Values from experiment

- Pb2Mn2Si2O9 (kentrolite, natural mineral, specific gravity): density (experimental) 6.14 g/cm³
- ZnAl2(PO4)2(OH)2(H2O)3 (kleemanite): density (experimental) 2.76 g/cm³
- MoSi2: density (experimental) 6.29 g/cm³
- CsFeS2 (Immm, X-ray density): density (experimental) 3.64 g/cm³
- MnO2 (pyrolusite, specific gravity): density (experimental) 5.026 g/cm³
- V (specific gravity relative to water at 4 C): density (experimental) 6.1 g/cm³
- Eu2GeSe4 (powder, α, monoclinic, 296 K): density (experimental) 5.86 g/cm³
- Ba(B(OH)4)2(H2O) (P21/c, X-ray density): density (experimental) 2.76 g/cm³
- Si (Fd-3m, diamond, calculated from lattice constant, 300 K): density (experimental) 2.33 g/cm³
- Al2SiO5 (sillimanite): density (experimental) 3.27 g/cm³
- PbMoO4: density (experimental) 6.83 g/cm³
- KF: density (experimental) 2.57 g/cm³
- PdBiSe (padmaite): density (experimental) 9.86 g/cm³
- MnWO4 (P2/c, huebnerite, natural mineral): density (experimental) 7.12 g/cm³
- TiCl3 (P3112, hexagonal P3_112): density (experimental) 2.71 g/cm³
- Na0.38K0.12Ca1.8Mg5.2Al0.23Si7.8O22(OH)2 (C2/m, tremolite): density (experimental) 3.01 g/cm³